Measured properties

Task: give the experimental result for Ga0.92Mn0.08As (cubic).
Answer: magnetic order ferromagnetic

Task: give the experimental result for Co2FeSi (full Heusler).
Answer: magnetic order ferromagnetic